Experimental results

K4Fe(CN)6(H2O)3 (monoclinic, 298 K) by measurement -> density 1.85 g/cm³
ZnS (F-43m, sphalerite, specific gravity, natural mineral) by measurement -> density 4.09 g/cm³
PrCl3(H2O)7 (P-1, triclinic) by measurement -> density 2.25 g/cm³
Bi (printed as specific gravity) by measurement -> density 9.747 g/cm³
Cs6Sn2Se4(PSe5)2 (triclinic) by measurement -> density 4.297 g/cm³
Na2Zn3(SiO4)2 (P1) by measurement -> density 3.64 g/cm³
AuCd3 (P63cm, Cu3P type, X-ray density) by measurement -> density 10.88 g/cm³
NdS by measurement -> density 6.36 g/cm³
ZrSi by measurement -> density 5.5 g/cm³
AcH2 (Fm-3m, fluorite) by measurement -> density 8.35 g/cm³
ScC by measurement -> density 3.59 g/cm³
CaWO4 (scheelite, specific gravity) by measurement -> density 6.1 g/cm³
NaMn(H2O)2(BP2O8)(H2O) (hexagonal, calculated from X-ray cell, 100 K) by measurement -> density 2.57 g/cm³
Ac2O3 (hexagonal La2O3 type) by measurement -> density 9.19 g/cm³
CoCl2(H2O)6 (monoclinic, 298 K) by measurement -> density 1.924 g/cm³
Sc4Rh7Ge6 (Im-3m, U4Re7Si6 type, 293 K) by measurement -> density 8.269 g/cm³
Cd2Hg2Br2S2 (orthorhombic, X-ray density) by measurement -> density 7.284 g/cm³
YAlO3 (Pnma, perovskite, Ce-doped) by measurement -> density 5.37 g/cm³
ZnLa2Se4 (calculated from X-ray cell) by measurement -> density 5.68 g/cm³
Mn24.6Pd57.4P18 (amorphous) by measurement -> density 9 g/cm³
SiO2 (amorphous, glass fibre) by measurement -> density 2.2 g/cm³
Tl4(CO3)(Pt(CN)4) (tetragonal, X-ray density from measured cell) by measurement -> density 6.14 g/cm³
SiO2 (amorphous) by measurement -> density 2.211 g/cm³
Cu (native copper, given as specific gravity) by measurement -> density 8.9 g/cm³
Li2CO3 (monoclinic, 298 K) by measurement -> density 2.11 g/cm³
SnTe (298 K) by measurement -> density 6.45 g/cm³
AlSb (F-43m, zincblende) by measurement -> density 4.25 g/cm³
H2O2 (solid) by measurement -> density 1.71 g/cm³
AgBr (bromyrite) by measurement -> density 6.47 g/cm³
CaSiO3(H2O) (tobermorite) by measurement -> density 2.44 g/cm³
BaCrO4 (Pnma) by measurement -> density 4.598 g/cm³
Zr (298 K) by measurement -> density 6.47 g/cm³